{"formula": "HoMn2Ge2 (K1)", "source": "lab-measured", "magnetic anisotropy constant [MJ/m³]": 13}
{"formula": "Mg0.95Fe2.05O4 (polycrystal, spinel, K1, 77 K)", "source": "lab-measured", "magnetic anisotropy constant [MJ/m³]": -0.0113}
{"formula": "Sm2Fe17N3 (R-3m, rhombohedral, Th2Zn17 type)", "source": "lab-measured", "magnetic anisotropy constant [MJ/m³]": 8.6}
{"formula": "Fe0.879Si0.121 (α-Fe solid solution, 6.5 wt% Si)", "source": "lab-measured", "magnetic anisotropy constant [MJ/m³]": 0.02}
{"formula": "Fe5Ge3 (hexagonal, K1, 77 K)", "source": "lab-measured", "magnetic anisotropy constant [MJ/m³]": -0.85}
{"formula": "Mn0.99Co0.009Fe1.98O4 (82 K)", "source": "lab-measured", "magnetic anisotropy constant [MJ/m³]": 0.0198}
{"formula": "MnFe2O4 (spinel, 77 K)", "source": "lab-measured", "magnetic anisotropy constant [MJ/m³]": -0.0187}
{"formula": "Zn0.48Fe2.52O4 (295 K)", "source": "lab-measured", "magnetic anisotropy constant [MJ/m³]": -0.0012}
{"formula": "Ni2MnGa (martensite, uniaxial constant Ku, martensite phase)", "source": "lab-measured", "magnetic anisotropy constant [MJ/m³]": 0.117}
{"formula": "Gd3Fe5O12 (Ia-3d, garnet, K1, 80 K)", "source": "lab-measured", "magnetic anisotropy constant [MJ/m³]": -0.0044}
{"formula": "Al0.209Fe2.786O4 (K1, 290 K)", "source": "lab-measured", "magnetic anisotropy constant [MJ/m³]": -0.0123}
{"formula": "Ba2Co2Fe12O22 (Y-type)", "source": "lab-measured", "magnetic anisotropy constant [MJ/m³]": -0.26}